Reported measurements

Researchers measured KFe(SO4)2(H2O)4 (P21/c, goldichite, measured specific gravity) and found that its density is 2.43 g/cm³.
When MnPb2F6 (P42/nbc, powder, tetragonal) is measured, the density is 7.1 g/cm³.
When SiC (α, whisker) is measured, the density is 3.2 g/cm³.
Researchers measured Sr(Sr0.5Re0.5)O3 (perovskite, from unit-cell volume) and found that its density is 6.294 g/cm³.